Experimental results

Researchers measured Fe3Al (Fe(II) site, ordered, for Fe, 300 K) and found that its hyperfine field is 299 kOe.
When La2CuO4 (approximate, antiferromagnetic state, for Cu, 1.3 K) is measured, the hyperfine field is 78 kOe.
When Sm0.7Zr0.3Fe10Si2 (I4/mmm, ThMn12 type, average over Fe sites, nominal composition, for Fe, 298 K) is measured, the hyperfine field is 235 kOe.
When Mn0.2Zn0.8Fe2O4 (B site, fitted pattern 1, in 50 kOe applied field, for Fe, 30 K) is measured, the hyperfine field is 441 kOe.